The band gap in CoSbS amounts to 0.69 eV.

The accepted value for the band gap of Y4S3(Si2O7) is 3.6 eV.